{"formula": "YBa2Cu3O7 (123, approximate)", "source": "lab-measured", "superconducting temperature [K]": 92}
{"formula": "UPt3 (P63/mmc, MgCd3 type)", "source": "lab-measured", "superconducting temperature [K]": 0.5}
{"formula": "B4NdRh4 (B4CeCo4 type (tP18))", "source": "lab-measured", "superconducting temperature [K]": 5.3}
{"formula": "V3Si (wire core in vanadium sheath, annealed 900 C 20 h)", "source": "lab-measured", "superconducting temperature [K]": 16.9}
{"formula": "Rh0.4Ta0.6 (D8_b)", "source": "lab-measured", "superconducting temperature [K]": 2.35}
{"formula": "V (bcc)", "source": "lab-measured", "superconducting temperature [K]": 5.37}
{"formula": "(Sr0.8Ca0.2)0.9Nd0.1CuO2 (P4/mmm, ceramic, infinite-layer, diamagnetic onset)", "source": "lab-measured", "superconducting temperature [K]": 33}
{"formula": "Na0.35CoO2(H2O)1.3 (approximate)", "source": "lab-measured", "superconducting temperature [K]": 5}
{"formula": "Nb0.747Zr0.253 (Nb-25 wt% Zr)", "source": "lab-measured", "superconducting temperature [K]": 11}
{"formula": "(V0.9Mn0.1)3Si (Pm-3n, Cr3Si type)", "source": "lab-measured", "superconducting temperature [K]": 11.9}
{"formula": "Tl2Ba2CaCu2O8 (film, Tl-2212, highest value, on MgO with DyBa2Cu3O7 buffer)", "source": "lab-measured", "superconducting temperature [K]": 105.5}
{"formula": "UPt3 (hexagonal, approximate)", "source": "lab-measured", "superconducting temperature [K]": 0.5}